Laboratory data

Fe3(PO4)2(H2O)8 (at 589 nm, vivianite, greatest principal value, 298 K) | lab-measured | refractive index 1.6
Na3AlF6 (at 589 nm, middle principal value) | lab-measured | refractive index 1.3
SiO2 (amorphous, at 587.6 nm, vitreous silica, Corning 7940 fused silica) | lab-measured | refractive index 1.5
K2CaU6O20(H2O)9 (at 589 nm, rameauite, middle principal value) | lab-measured | refractive index 1.9
K2Mg(SO4)2(H2O)4 (at 589 nm, leonite, middle principal value) | lab-measured | refractive index 1.5
Cs2Ca(VO3)4(H2O)5 (at 589 nm, orthorhombic, middle principal value) | lab-measured | refractive index 1.8
TlAl(SeO4)2(H2O)12 (at 589 nm) | lab-measured | refractive index 1.5
GdF3 (at 589 nm, greatest principal value) | lab-measured | refractive index 1.6
LiNbO3 (at 532 nm, trigonal, congruent melt, in the basal plane) | lab-measured | refractive index 2.3
Mg5(SiO4)2(OH)2 (P21/c, at 589 nm, chondrodite, synthetic, greatest principal value) | lab-measured | refractive index 1.7
BaAl2Si2O8 (at 589 nm, paracelsian, middle principal value) | lab-measured | refractive index 1.6
CaSiO3 (at 589 nm, wollastonite, natural mineral, about 3% of Ca replaced by Fe, Mn, Mg, Na, least principal value) | lab-measured | refractive index 1.6
SmF3 (at 589 nm, only one index listed) | lab-measured | refractive index 1.6
SiC (at 416 nm, moissanite, in the basal plane) | lab-measured | refractive index 2.8
Sb (at 656 nm) | lab-measured | refractive index 3
Na2Ca5(SO4)6(H2O)3 (at 589 nm, omongwaite, greatest principal value) | lab-measured | refractive index 1.6